Laboratory data

composition & method & melting point [°C] \\
\hline
P4O6 & experiment & 22 \\
CuInGeS4 (cubic) & experiment & 914 \\
Co (Fm-3m, fcc) & experiment & 1480 \\
KCNS & experiment & 172.3 \\
Te & experiment & 453 \\
NaI(H2O)2 & experiment & 68.9 \\
CaMgSi2O6 & experiment & 1390 \\
AlBr3 (monoclinic) & experiment & 97.5 \\
Pt (cubic) & experiment & 1768.4 \\
ZrO2 (cubic) & experiment & 2675 \\
P (red) & experiment & 593 \\
Th(VO3)4 (incongruent, melts with decomposition) & experiment & 990 \\
GdB4 & experiment & 2650 \\
TbPO4 & experiment & 2150 \\
SOF2 & experiment & -129.5 \\
Mg2SiO4 (Pnma, forsterite, congruent) & experiment & 1890 \\